Measured properties

As measured, Zn2(AsO4)(OH) (at 589 nm, adamite, natural, Mapimi, Mexico, middle principal value) is found to have a refractive index of 1.742.
As measured, NaAl(SiO3)2 (at 589 nm, jadeite, greatest principal value) is found to have a refractive index of 1.68.
NH4H2PO4 (at 579.065 nm, in the basal plane) was studied experimentally, and its refractive index equals 1.5247.
As measured, Si (nominal value for infrared window) is found to have a refractive index of 3.42.
As measured, Nb2O5 (film, plasma-grown oxide on Nb) is found to have a refractive index of 2.
As measured, Al2(UO2)3(PO4)2(OH)6(H2O)10 (at 589 nm, phuralumite, least principal value) is found to have a refractive index of 1.559.
(NH4)2GeF6 (at 589 nm, hexagonal, in the basal plane) was studied experimentally, and its refractive index equals 1.428.
As measured, MgTiO3 (R-3, geikielite, natural mineral, in the basal plane) is found to have a refractive index of 2.31.
As measured, Mg3Si4O10(OH)2 (at 589 nm, talc, triclinic, greatest principal value) is found to have a refractive index of 1.584.
Mg6H4(BO3)4(SO4)2(H2O)7 (at 589 nm, sulfoborite, greatest principal value) was studied experimentally, and its refractive index equals 1.544.
Al2O3 (R-3c, at 589 nm, corundum, along c) was studied experimentally, and its refractive index equals 1.759.
KH2PO4 (at 694 nm, along c, 293 K) was studied experimentally, and its refractive index equals 1.47.